## HfO2 (film, at 2000 nm)
Experimental results
refractive index: 2

## Cu (at 600 nm, bulk copper)
Experimental results
refractive index: 0.15